Measured properties

Experiment gives Ti (given as specific gravity, 293 K) a density of 4.51 g/cm³.
Experiment gives K2Mg(SO4)2(H2O)4 (leonite) a density of 2.2 g/cm³.
Experiment gives KMgCl3(H2O)6 (carnallite, calculated from X-ray cell) a density of 1.598 g/cm³.
Experiments find that K2ReH9 (observed density) has a density of 3.07 g/cm³.